As measured, Y3Al5O12 (Ia-3d, garnet) is found to have a shear modulus of 114 GPa.
As measured, TiO2 is found to have a shear modulus of 112 GPa.
Cu (Hill average from single-crystal moduli, 298 K) was studied experimentally, and its shear modulus equals 46.9 GPa.
Zr3Al3C5 (ceramic) was studied experimentally, and its shear modulus equals 157 GPa.
MgO (derived from single-crystal elastic compliances, along [100], 298 K) was studied experimentally, and its shear modulus equals 154.6 GPa.
Ag (fcc) was studied experimentally, and its shear modulus equals 27.2 GPa.
As measured, SiO2 (amorphous, synthetic fused silica) is found to have a shear modulus of 30.99 GPa.
MgO (isotropic average, 1000 K) was studied experimentally, and its shear modulus equals 114.1 GPa.
SmS (Fm-3m, NaCl type, along [100]) was studied experimentally, and its shear modulus equals 26.9 GPa.
As measured, Pr is found to have a shear modulus of 14.7 GPa.
CsCl (Hill average of single-crystal elastic constants, 298 K) was studied experimentally, and its shear modulus equals 10.1 GPa.
As measured, Al2O3 (ceramic) is found to have a shear modulus of 145 GPa.